Experimental results

- ZnO (ceramic, corrected to zero porosity, 873 K): thermal conductivity (experimental) 6.99 W/(m K)
- SnSe (polycrystal, 2.2e+15 carriers per cm³, n-type, 1% Sb-doped, sintered nanostructured, 300 K): thermal conductivity (experimental) 0.63 W/(m K)
- Si3N4 (ceramic, hexagonal): thermal conductivity (experimental) 18.4 W/(m K)
- Ta2Be17 (polycrystal, 922 K): thermal conductivity (experimental) 29.2 W/(m K)
- BeO (ceramic, density 2.8 g/cm3, 1273 K): thermal conductivity (experimental) 20 W/(m K)
- Ge30P16Te8 (Pm-3n, type I clathrate, 300 K): thermal conductivity (experimental) 0.86 W/(m K)
- Y2O3 (293 K): thermal conductivity (experimental) 14 W/(m K)
- CsBi4Te6 (total, SbI3-doped p-type, along perpendicular to b): thermal conductivity (experimental) 0.6 W/(m K)
- Cu4.0Mo6S8 (R-3, Chevrel phase, lattice part, 950 K): thermal conductivity (experimental) 0.9 W/(m K)
- Ge (isotopically mixed 43% 70Ge and 48% 76Ge, undoped, peak value, 15.4 K): thermal conductivity (experimental) 750 W/(m K)
- SiC (ceramic, commercial sintered ceramic, density 3.1 g/cm3, 298 K): thermal conductivity (experimental) 110 W/(m K)
- Mg (P63/mmc, at the melting point): thermal conductivity (experimental) 145 W/(m K)